Reported measurements

Task: give the experimental result for Sm0.5Ca0.5Mn0.7Cr0.3O3 (polycrystal, orthorhombic perovskite, Pnma, 298 K).
Answer: unit cell a = 5.403 Å, b = 7.587 Å, c = 5.355 Å

Q: What unit cell has been measured for CaMnAl4(SiO3OH)(PO4)3(OH)4 (attakolite)?
A: a = 17.188 Å, b = 11.477 Å, c = 7.322 Å.

Q: What unit cell has been measured for Zn2Zr (Fd-3m, C15 Cu2Mg type)?
A: a = 7.396 Å.

Q: What unit cell has been measured for Bi2PdO4 (P4/ncc, tetragonal, Bi2CuO4 type)?
A: a = 8.621 Å.

Task: give the experimental result for MnAl4 (hexagonal).
Answer: unit cell a = 28.35 Å, c = 12.36 Å

Task: give the experimental result for W20O58 (spark plasma sintered).
Answer: unit cell a = 12 Å, b = 3.78 Å, c = 23.51 Å

Q: What unit cell has been measured for LaCrO3 (orthorhombic)?
A: b = 5.514 Å.

Task: give the experimental result for Ba3Cr2MoO9 (P63/mmc, hexagonal BaTiO3 type).
Answer: unit cell a = 5.72 Å, c = 14 Å

Q: What unit cell has been measured for V3O5 (monoclinic)?
A: a = 9.983 Å, b = 5.031 Å, c = 9.835 Å.

Q: What unit cell has been measured for Nd0.5Sr0.5MnO3 (polycrystal, orthorhombic perovskite, Pbnm, 300 K)?
A: a = 5.47 Å, b = 5.475 Å, c = 7.656 Å.

Q: What unit cell has been measured for Nb0.487Rh0.513 (tetragonal)?
A: a = 4.019 Å, c = 3.809 Å.

Task: give the experimental result for LuRh4B4 (P42/nmc, CeCo4B4 type).
Answer: unit cell a = 5.294 Å, c = 7.359 Å

Task: give the experimental result for SnLa3C (Pm-3m, cubic antiperovskite).
Answer: unit cell a = 5.133 Å

Task: give the experimental result for V2C (β_rh, ζ-Fe2N type).
Answer: unit cell a = 4.567 Å, b = 5.744 Å, c = 5.026 Å

Task: give the experimental result for VO(PO4) (β).
Answer: unit cell a = 7.77 Å, b = 6.143 Å, c = 6.965 Å

Task: give the experimental result for Pu2O3 (P-3m1, powder, β, La2O3 type, 40 K).
Answer: unit cell a = 3.838 Å, c = 5.917 Å